Experimental results

Cr was studied experimentally, and its grain-boundary energy equals 0.98 J/m².
As measured, Fe (general grain boundary, generally at elevated temperature) is found to have a grain-boundary energy of 0.78 J/m².
Sn (disordered grain boundary) was studied experimentally, and its grain-boundary energy equals 0.16 J/m².
As measured, Cu (disordered grain boundary) is found to have a grain-boundary energy of 0.646 J/m².
As measured, Cu (coherent twin boundary) is found to have a grain-boundary energy of 0.025 J/m².
As measured, Fe (δ, typical value, 1723 K) is found to have a grain-boundary energy of 0.468 J/m².
As measured, ZrO2 (average boundary, from groove angles, 1523 K) is found to have a grain-boundary energy of 0.387 J/m².
Al0.83Mn0.17 (icosahedral, enthalpic part only, average over grain boundaries, from grain-growth heat) was studied experimentally, and its grain-boundary energy equals 0.14 J/m².
As measured, Fe (δ, 1723 K) is found to have a grain-boundary energy of 0.468 J/m².
Cu (noncoherent twin boundary, mean, 1223 K) was studied experimentally, and its grain-boundary energy equals 0.498 J/m².
Se (polycrystal, excess enthalpy, nanocrystalline, 8.6 nm grains) was studied experimentally, and its grain-boundary energy equals 0.27 J/m².
Au (high-angle boundary, from groove-angle ratio and measured surface energy, 1123 K) was studied experimentally, and its grain-boundary energy equals 0.35 J/m².
As measured, Pb (fcc, twin boundary on (111)) is found to have a grain-boundary energy of 0.01 J/m².
As measured, Pb (low-angle boundary, misorientation 3.42 deg) is found to have a grain-boundary energy of 0.081 J/m².
As measured, Nb (polycrystal, average high-angle boundary, free energy, 2523 K) is found to have a grain-boundary energy of 0.756 J/m².
Pb (573 K) was studied experimentally, and its grain-boundary energy equals 0.13 J/m².
As measured, Fe0.97Si0.03 (bcc, high-angle) is found to have a grain-boundary energy of 0.617 J/m².
Au0.6Cu0.4 (polycrystal, average high-angle boundary, free energy, 1123 K) was studied experimentally, and its grain-boundary energy equals 0.31 J/m².
As measured, Cu (general grain boundary) is found to have a grain-boundary energy of 0.646 J/m².
As measured, Zn (grain boundary) is found to have a grain-boundary energy of 0.34 J/m².
As measured, Al2O3 (general boundaries, approximate value) is found to have a grain-boundary energy of 0.4 J/m².
Fe (twin boundary) was studied experimentally, and its grain-boundary energy equals 0.19 J/m².
Pt (polycrystal, general high-angle boundary, 1573 K) was studied experimentally, and its grain-boundary energy equals 0.66 J/m².
Ag (noncoherent twin boundary, mean, 1173 K) was studied experimentally, and its grain-boundary energy equals 0.126 J/m².